Values from experiment

## PbS (galena, adiabatic, from single-crystal constants, 298 K)
Experimental results
bulk modulus: 58.6 GPa